composition & method & refractive index \\
\hline
Te (at 10600 nm, trigonal (32), along c, 293 K) & experiment & 6.25 \\
H3BO3 (at 589 nm, triclinic, least principal value, 298 K) & experiment & 1.337 \\
NaCa2(Al5Si5O20)(H2O)6 (at 589 nm, thomsonite, middle principal value) & experiment & 1.52 \\
Se (at 10600 nm, trigonal, in the basal plane) & experiment & 2.8 \\
Te (at 633 nm, along c) & experiment & 6.35 \\
KCl (at 193 nm, 298 K) & experiment & 1.8 \\
PbCrO4 (at 589 nm, crocoite) & experiment & 2.42 \\
KAlSi3O8 (at 589 nm, adularia, natural, 90.6 mol% Or, 7.4% Ab, greatest principal value) & experiment & 1.5253 \\